Measured properties

formula & method & linear thermal expansion coefficient [10⁻⁶/K] \\
\hline
Fe0.533Co0.467 (polycrystal, pressed and sintered, slightly porous) & experiment & 9.5 \\
Nb (bcc, 273 to 373 K) & experiment & 7 \\
LaMgAl11O19 (hexaaluminate, 293 to 1273 K) & experiment & 10.1 \\
NaAlSi3O8 (high albite, along a, 300 K) & experiment & 9.6 \\
Ru (1200 K) & experiment & 10 \\
Mg (P63/mmc, hcp, in the basal plane, 373 to 473 K) & experiment & 27.8 \\
Gd (673 K) & experiment & 8.9 \\
MgF2 (along c, 300 K) & experiment & 13.42 \\